Values from experiment

compound & method & refractive index \\
\hline
Cu(OH)IO3 (at 589 nm, least principal value) & experiment & 1.775 \\
LiNbO3 (at 1064.2 nm, lithium-rich, along c, 293 K) & experiment & 2.144 \\
UO4(H2O)2 (at 589 nm, middle principal value) & experiment & 1.633 \\
AlN (at photon energy near the band gap) & experiment & 2.7 \\